formula	bulk modulus (measured) [GPa]
Pb0.2832Tl0.7168 (100 K)	40
Tb (P63/mmc, alpha, hcp, 300 K)	39
AlN (P63mc, wurtzite)	211
Be2SiO4 (R-3, phenacite, adiabatic, 298 K)	213
TlBr (from single-crystal elastic constants, 100 K)	25
(ZrO2)0.88(Y2O3)0.12 (Fm-3m, fluorite, adiabatic, Hill average from single-crystal constants, 298 K)	201
Au (Fm-3m, fcc, annealed, 298 K)	170
LaPO4 (P21/c, monazite)	99
LiAlSi2O6 (P21/c, high-pressure P21/c clinopyroxene, high-pressure phase, K0 referred to zero pressure)	119
Pb0.965Tl0.035 (from single-crystal elastic constants, 77 K)	47
Li (298 K)	11
KAl3Si3O10(OH)2 (muscovite, adiabatic, aggregate average from single-crystal constants, 298 K)	58
Er	41
InN (P63mc, wurtzite)	126
MgO (low-temperature limit)	165
Ag (200 K)	106
Zn4Si2O7(OH)2(H2O) (hemimorphite, isothermal, Birch-Murnaghan fit with pressure derivative fixed at 4)	70
MgSiO3 (Pnma, bridgmanite, Birch-Murnaghan fit, K0' = 4.11)	251
Pb (298 K)	42
BaFe1.85Cr0.15As2 (I4/mmm, ThCr2Si2 type tetragonal, 298 K)	48
Mg2SiO4 (beta-phase)	174
CuAlSe2 (I-42d, chalcopyrite)	84
Fe2SiO4 (isothermal, isotropic average, 300 K)	137
TiO2 (P42/mnm, rutile, isothermal, K' assumed 4)	222